composition	optical gap (experimental) [eV]
TlS (R-3m, TlS II, α-NaFeO2 type, metastable high-pressure phase, measured at ambient pressure; approximate, ±0.1 eV, optical absorption, 298 K)	1.0
YMnO3 (film, hexagonal)	1.55
Si (amorphous, Tauc extrapolation, optical absorption, 298 K)	1.26
Ba2LaBiO6 (C2/m, powder, monoclinic double perovskite, diffuse reflectance)	1.77
ZnIn2Se4 (film, defect chalcopyrite, co-evaporated film, optical studies)	2.0
Al2O3	8.7
Ta2O5 (powder, from absorption band edge, UV-visible diffuse reflectance, 298 K)	3.9
AgBr	2.6
NdFe0.6Co0.4O3 (orthorhombic)	1.46
CdPr2S4 (trigonal, approximate, optical absorption)	2.1
Cr2O3 (film, indirect, CVD film annealed at 400 C, optical transmission)	2.95
Ga2O3 (β, Mg-doped (010) substrate, direct absorption edge, polarised along the given axis, spectroscopic ellipsometry, along c)	4.46
SnO2 (film, corrected for conduction band filling, optical absorption edge)	3.45
ZnO (film, 15 at% F-doped, SILAR-grown)	3.2
FeSi2 (film, β, direct, polycrystalline film on Si(100), optical absorption, 290 K)	0.85
SnO2 (film, highly conductive film, optical absorption edge)	3.82
TiO2 (film, anatase, undoped, APCVD film)	3.2
Cs3Bi2Br9 (powder, antisolvent-precipitated powder, 500 nm to 1 um particles, diffuse reflectance Tauc plot)	2.63
Te0.35Se0.60Ge0.05 (amorphous, film, optical absorption)	1.18
Si0.72C0.28 (amorphous, film, hydrogenated, Tauc plot)	2.09
In2O3 (film, direct transition assumed, nanocrystalline film, optical absorption)	3.7
SiO0.343 (amorphous, film, hydrogenated, boron-doped, O/Si ratio from XPS, Tauc plot)	1.95
CdTe (film, direct, approximate value, film in glass/FTO/CdS/CdTe/Te stack, Tauc plot)	1.4
CdS (powder, commercial powder, UV-Vis diffuse reflectance)	2.25
Cd0.78Zn0.22O (P63mc, film, wurtzite, approximate value, MBE-grown film, optical transmission, 298 K)	2.08
Ca5Ga2Sb6 (Pbam, Ca5Ga2As6 type, optical absorption)	0.43
SnO2 (film, spray-deposited, undoped)	3.95
SrBi2Ta2O9 (film, UV absorption)	4.2
Ga2O3 (β, optical transmission)	4.7
Ba0.7Sr0.3TiO3 (film, perovskite, direct allowed, [011]-oriented epitaxial film on MgO, 193 nm thick, transmission)	3.5
La0.8Ca0.2Cr0.78Co0.1Mn0.12O3 (direct, (αhν)^2 plot, UV-vis absorption)	2.33
SnO2 (direct forbidden, light polarised parallel to c, along c)	3.93